Values from experiment

composition & method & static permittivity \\
\hline
KCl & experiment & 4.8126 \\
Ba4(Nd0.82Bi0.18)9.333Ti18O54 (ceramic, at 4 GHz) & experiment & 102.6 \\
Mg2Al4Si5O18 (ceramic, microwave frequency) & experiment & 6.2 \\
S (orthorhombic, at about 100 MHz, along c) & experiment & 4.63 \\